- AsSe (amorphous): microindentation hardness (lab-measured) 97 kgf/mm²
- Th2S3 (powder, powder particles, 5 g load): microindentation hardness (lab-measured) 171 kgf/mm²
- Fe3C: microindentation hardness (lab-measured) 860 kgf/mm²
- InSb (zinc blende, 20 g load): microindentation hardness (lab-measured) 225 kgf/mm²
- Ag: microindentation hardness (lab-measured) 44 kgf/mm²
- CuGaSe2 (I-42d, chalcopyrite): microindentation hardness (lab-measured) 360 kgf/mm²
- B4C (50 g load): microindentation hardness (lab-measured) 3700 kgf/mm²
- HfC (cubic): microindentation hardness (lab-measured) 2910 kgf/mm²
- CuGe2P3 (F-43m, sphalerite, H50 microhardness): microindentation hardness (lab-measured) 850 kgf/mm²
- Fe3Al: microindentation hardness (lab-measured) 350 kgf/mm²
- C (Fd-3m, polycrystal, diamond, CVD diamond): microindentation hardness (lab-measured) 8300 kgf/mm²
- NbB2 (120 g load): microindentation hardness (lab-measured) 2900 kgf/mm²